Laboratory data

[experimental] ZnO (n-type, UV-ozone cleaned, e-beam Pt, ideality factor 1.5, with Pt): Schottky barrier for electrons = 0.7 eV
[experimental] SiO2 (amorphous, film, metal Fermi level to SiO2 conduction band edge, with Mg): Schottky barrier for electrons = 2.5 eV
[experimental] SiC (P63mc, film, (0001) face, 4H, n-type, as deposited, with Ti0.58W0.42): Schottky barrier for electrons = 1.2 eV
[experimental] Al2O3 (film, thermally grown AlOx, 2.5 nm, with Al, 77 K): Schottky barrier for electrons = 2 eV
[experimental] HfO2 (film, Al/HfO2/SiO2/Si stack, with Al): Schottky barrier for electrons = 2.3 eV
[experimental] GaAs (n-type, with Au): Schottky barrier for electrons = 0.94 eV
[experimental] TiO2 (film, Pt/TiO2 nanodiode in reaction gas, with Pt): Schottky barrier for electrons = 0.7 eV
[experimental] Si ((001) face, n-type, laterally homogeneous, image-force lowering not corrected, with PtSi): Schottky barrier for electrons = 0.87 eV